## CaCl2(H2O)6 (incongruent)
Lab-measured results
melting point: 29 °C

## Mn (approximate, electrolytic 99.9%)
Lab-measured results
melting point: 1240 °C

## Re2O7 (hexagonal)
Lab-measured results
melting point: 296 °C

## Se (listed as liquidus temperature)
Lab-measured results
melting point: 217 °C

## FeF2 (P42/mnm, rutile type)
Lab-measured results
melting point: 1100 °C

## Ce2(WO4)3 (monoclinic)
Lab-measured results
melting point: 1089 °C

## BN (approximate)
Lab-measured results
melting point: 3000 °C

## Mg2SiO4 (ceramic, forsterite)
Lab-measured results
melting point: 1900 °C

## V6Si5 (Immm, Nb6Sn5 type, incongruent)
Lab-measured results
melting point: 1670 °C

## K2CO3 (decomposes below melting point)
Lab-measured results
melting point: 896 °C

## TiCl3
Lab-measured results
melting point: 920 °C

## FeS (P63/mmc, NiAs type)
Lab-measured results
melting point: 1190 °C

## NbCl5 (monoclinic)
Lab-measured results
melting point: 204 °C

## Rb2Cr2O7
Lab-measured results
melting point: 400 °C

## Si3H8
Lab-measured results
melting point: -117 °C

## Sr2ZnGe2OS6 (tetragonal, congruent)
Lab-measured results
melting point: 1030 °C